Measurements on ErCo4B yield a Curie temperature of 387 K. By experiment, one obtains for MnFeP0.72Si0.28 (P-62m, hexagonal Fe2P type) a Curie temperature of 214 K.